Reported measurements

composition & method & melting point [K] \\
\hline
Al (temperature on IPTS-68 scale) & experiment & 934 \\
Mn3Si & experiment & 1340 \\
Rb2SiO3 & experiment & 1140 \\
Cu2Se & experiment & 1390 \\
MoF5 (monoclinic) & experiment & 340 \\
LiBr & experiment & 819 \\
SrF2 & experiment & 1740 \\
SnF2 (γ, tetragonal) & experiment & 488 \\
TeCl4 & experiment & 497 \\
YCl3 & experiment & 994 \\
Mg2Si & experiment & 1350 \\
SbF3 (orthorhombic) & experiment & 565 \\
NdS & experiment & 2400 \\
BeO (P63mc, wurtzite) & experiment & 2850 \\
ReSi1.75 & experiment & 2210 \\
N2O4 (cubic) & experiment & 262 \\
Ga2Se3 (α) & experiment & 1290 \\
MnBr2 (CdI2 type) & experiment & 971 \\
HCN (I) & experiment & 260 \\
Co & experiment & 1770 \\
B (beta-rhombohedral) & experiment & 2360 \\
CrO2Cl2 & experiment & 177 \\
H2SO4 (monoclinic) & experiment & 284 \\
Fe (approximate, commercial purity) & experiment & 1810 \\
KMg3AlSi3O10F2 (fluorophlogopite) & experiment & 1670 \\
LuCl3 (γ) & experiment & 1160 \\
ZrO2 (midpoint of most reliable reported values) & experiment & 3040 \\
PtSb2 & experiment & 1500 \\
Mg2SiO4 (Pnma, forsterite, congruent) & experiment & 2160 \\
Ni3Al (incongruent, peritectic) & experiment & 1670 \\
PbF2 (β) & experiment & 1100 \\
Yb (bcc) & experiment & 1120 \\